Experimental results

[experimental] Sn3(PO4)2 (amorphous, 290 K): density = 3.823 g/cm³